Task: give the experimental result for Ni (film, at 1060 nm, evaporated film, 298 K).
Answer: reflectance 67 %

Task: give the experimental result for Mg (at 9000 nm, smooth surface, 298 K).
Answer: reflectance 93 %

Q: What reflectance has been measured for PdBi2 (C2/m, at 580 nm, froodite, R1, lower of two polarisations, natural mineral)?
A: 56.9 %.

Task: give the experimental result for Cr (film, at 397 nm).
Answer: reflectance 52.9 %

Task: give the experimental result for Au (film, at 1000 nm, evaporated film).
Answer: reflectance 98.2 %

Q: What reflectance has been measured for Ni9BiTeS8 (P4/mmm, at 470 nm, tellurohauchecornite, R2, higher value of anisotropic polished section)?
A: 44.8 %.

Q: What reflectance has been measured for UO2 (at 458 nm, 2500 K)?
A: 17.8 %.

Q: What reflectance has been measured for Pd (at 650 nm, polished surface, 293 K)?
A: 61 %.

Task: give the experimental result for Al (film, at 800 nm, freshly evaporated opaque coating).
Answer: reflectance 85 %

Q: What reflectance has been measured for Pb5Sb4S11 (at 700 nm, boulangerite, minimum)?
A: 35 %.

Task: give the experimental result for Bi (at 589 nm, native bismuth).
Answer: reflectance 68.8 %

Q: What reflectance has been measured for PbCuAsS3 (at 624 nm, seligmannite, natural mineral, As partly replaced by Sb, greatest principal value)?
A: 30.4 %.

Q: What reflectance has been measured for Ag3AsS3 (at 600 nm, proustite, minimum)?
A: 27 %.

Task: give the experimental result for K2Cu3FeS4 (at 580 nm, murunskite, tetragonal).
Answer: reflectance 21 %

Task: give the experimental result for Ir (at 12030 nm).
Answer: reflectance 96.1 %

Task: give the experimental result for Al (at 8000 nm, polished, near-normal incidence).
Answer: reflectance 96.9 %

Q: What reflectance has been measured for GaAs (at 619.9 nm, calculated from measured dielectric function)?
A: 34.9 %.

Task: give the experimental result for AgSbS2 (Cc, at 400 nm, miargyrite, R2, higher of two polarisations).
Answer: reflectance 44.3 %

Q: What reflectance has been measured for Ag (film, at 1611 nm)?
A: 99.5 %.

Task: give the experimental result for Ir (at 12398 nm).
Answer: reflectance 97.5 %

Q: What reflectance has been measured for Pb5Sb4S11 (at 640 nm, boulangerite, monoclinic, polarised parallel to c (Rp), along c)?
A: 34.3 %.

Task: give the experimental result for Ag3CuS2 (I41/amd, at 640 nm, jalpaite, R2, higher of two polarised values).
Answer: reflectance 31.1 %

Task: give the experimental result for NiO (at 589 nm, bunsenite).
Answer: reflectance 16.8 %

Q: What reflectance has been measured for Se (P3121, at 620 nm, trigonal, in the basal plane)?
A: 27.1 %.